The band gap of CuRh₂Se₄ is 0 eV, as it is metallic. The band gap of Cu₂FeSnS₄ is 1.5 eV.